Values from experiment

Task: give the experimental result for InSb.
Answer: ionisation energy 4.8 eV

Q: What ionisation energy has been measured for ZnO (hole-blocking layer, quoted as HOMO level)?
A: 7.7 eV.

Task: give the experimental result for SnO2 (film, 2.5% Mg-doped, spin-coated).
Answer: ionisation energy 8.74 eV

Q: What ionisation energy has been measured for Kr (solid, 4.2 K)?
A: 11.9 eV.

Task: give the experimental result for Bi2Te3 (photoemission threshold).
Answer: ionisation energy 5.3 eV

Task: give the experimental result for AlN (film, air-exposed epitaxial film, unchanged after sputter and anneal).
Answer: ionisation energy 9.5 eV

Task: give the experimental result for CuO (monoclinic).
Answer: ionisation energy 5.42 eV

Q: What ionisation energy has been measured for RbI (photoemission threshold)?
A: 7.3 eV.